E_g(AgAlGeSe4) = 2.02 eV.

Take the bandgap of BeAl2O4 to be 9.0 eV.

Ti3AlC2 has no bandgap: it is a metal.

NiAl3 is a metallic conductor, and has no bandgap.

What is the bandgap of AlPO4? It is 8.1 eV.

The accepted value for the bandgap of CeFe2Al10 is 0.06 eV.